Measured properties

- Cu3SbS4 (I-42m, at 400 nm, famatinite, R1, polished section): reflectance (experimental) 24 %
- MoS2 (at 600 nm, molybdenite, in air, unpolarised, mean over grains of varied orientation in polished ore): reflectance (experimental) 27 %
- Mn (at 578 nm): reflectance (experimental) 53 %
- Ni (at 250 nm, polished, near-normal incidence): reflectance (experimental) 48 %
- Ti (film, at 630 nm, vapour-deposited on aluminium foil, 80-100 nm thick, read from smooth curve, 298 K): reflectance (experimental) 48 %
- Rh (film, at 2000 nm): reflectance (experimental) 90 %
- Al (at 9920 nm, 298 K): reflectance (experimental) 99 %
- Ir (at 450 nm): reflectance (experimental) 64 %
- KBr (at 108000 nm): reflectance (experimental) 31 %
- Al (film, at 10000 nm, evaporated): reflectance (experimental) 98 %
- NiSb (P63/mmc, at 650 nm, breithauptite, in the basal plane): reflectance (experimental) 58 %
- CoSbS (Pbca, at 580 nm, paracostibite, R1, natural mineral): reflectance (experimental) 49 %
- Bi (R-3m, at 400 nm, R2, higher of two polarisations): reflectance (experimental) 62 %
- Ag2SnFeS4 (at 640 nm, hocartite, apparent extraordinary R'e, section not exactly along c): reflectance (experimental) 22 %
- Au (film, at 10000 nm, freshly evaporated): reflectance (experimental) 99 %
- Fe3O4 (magnetite, approximate, visible light): reflectance (experimental) 21 %